compound & method & pressure derivative of the bulk modulus \\
\hline
NiFe2O4 (Fd-3m, spinel) & experiment & 4.41 \\